Laboratory data

- VC (heat-soaked at 1913 C before test, 1844.3 K): thermal conductivity (measured) 0.3 W/(cm K)
- AlN (P63mc, wurtzite): thermal conductivity (measured) 3.4 W/(cm K)
- Cu (purity at least 99.9%, 100 K): thermal conductivity (measured) 4.8 W/(cm K)
- Sn (at least 99.9% pure, 14 K): thermal conductivity (measured) 7.6 W/(cm K)